Values from experiment

[measured] CuAuBr2(CN)2 (along the cyano-bridged chains, along chain direction): linear thermal expansion coefficient = -11.36 10⁻⁶/K
[measured] Fe (linear coefficient at 0 C, 273 K): linear thermal expansion coefficient = 10.9 10⁻⁶/K
[measured] Al2O3 (R-3c, sapphire, 300 K): linear thermal expansion coefficient = 5.48 10⁻⁶/K
[measured] ZrC (298 to 1273 K): linear thermal expansion coefficient = 6.7 10⁻⁶/K
[measured] Nb (1173 K): linear thermal expansion coefficient = 8.89 10⁻⁶/K
[measured] Fe0.741Pt0.259 (annealed): linear thermal expansion coefficient = -23.6 10⁻⁶/K
[measured] Al2O3 (ceramic, 99.7% alumina, bulk density 3.88 g/cm3, 373 to 973 K): linear thermal expansion coefficient = 8 10⁻⁶/K
[measured] Ni (usual literature value, approximate, 373 K): linear thermal expansion coefficient = 14 10⁻⁶/K